Values from experiment

- Ge (Fd-3m, diamond): temperature slope of the gap (measured) -0.36 meV/K
- KH3(SeO3)2 (below transition at -62 C, optical absorption edge): temperature slope of the gap (measured) -0.24 meV/K
- Ag2In2SiS6 (100 to 300 K): temperature slope of the gap (measured) -0.55 meV/K
- HgTe (inverted gap, negative sign convention, 300 K): temperature slope of the gap (measured) 0.56 meV/K
- Si (Fd-3m, diamond, 300 K): temperature slope of the gap (measured) -0.25 meV/K
- CdSe (P63mc, wurtzite, at Gamma): temperature slope of the gap (measured) -0.46 meV/K
- CuInSe2 (I-42d, chalcopyrite, absorption, 150 to 300 K): temperature slope of the gap (measured) -0.14 meV/K
- InAs (300 K): temperature slope of the gap (measured) -0.3 meV/K